Task: give the experimental result for GdOs4P12 (Im-3, filled skutterudite, approximate).
Answer: Curie temperature 5 K

Q: What Curie temperature has been measured for Fe0.3333TiS2?
A: 55 K.